## NiSO4(H2O)7 (293 K)
Experimental results
density: 2 g/cm³

## ZrV2H4.8
Experimental results
density: 5.4 g/cm³

## PbU2S5 (orthorhombic, experimental density)
Experimental results
density: 7.7 g/cm³

## YbFeO3 (Pnma, X-ray density)
Experimental results
density: 8.4 g/cm³

## Ca3Al2(SiO4)3 (Ia-3d, grossularite garnet, natural gem, hessonite variety)
Experimental results
density: 3.6 g/cm³

## Si3N4 (reinforcement particles)
Experimental results
density: 3.2 g/cm³

## ZrSiO4 (I41/amd, zircon, synthetic)
Experimental results
density: 4.7 g/cm³

## Co2B
Experimental results
density: 8 g/cm³

## La
Experimental results
density: 6.2 g/cm³

## RbSr2I5 (2.5% Eu-doped)
Experimental results
density: 4.5 g/cm³

## Te (from specific gravity)
Experimental results
density: 6.2 g/cm³

## Na0.2Mn0.2Ti0.8F3 (R-3c, rhombohedral)
Experimental results
density: 3 g/cm³

## Cu (specific gravity of solid metal)
Experimental results
density: 8.9 g/cm³

## PI3
Experimental results
density: 4.2 g/cm³

## Cu0.875SnCrS4 (cubic)
Experimental results
density: 4.5 g/cm³

## U2N3
Experimental results
density: 11 g/cm³